Laboratory data

formula, source, density [g/cm³]
Gd (298 K), experimental, 7.95